Values from experiment

[experimental] CdSe (P63mc, wurtzite): electron mobility = 800 cm²/(V s)
[experimental] Bi12SiO20 (photocarriers, dc field 16 kV/cm, drift, 300 K): electron mobility = 0.028 cm²/(V s)
[experimental] Al0.70Ga0.30N (film, 3.3e+19 carriers per cm³, Si-doped, 6.0e19 cm-3 Si, 298 K): electron mobility = 25 cm²/(V s)
[experimental] Si (high purity): electron mobility = 1600 cm²/(V s)
[experimental] SiC (P63mc, 4H): electron mobility = 1000 cm²/(V s)
[experimental] TiS2 (pristine, acoustic phonon scattering dominant): electron mobility = 7.5 cm²/(V s)
[experimental] Hg0.8Cd0.2Te (F-43m, zincblende, approximate, 300 K): electron mobility = 10000 cm²/(V s)
[experimental] SiC (P63mc, 4e+14 carriers per cm³, 6H, n-type, compensated, 298 K): electron mobility = 171 cm²/(V s)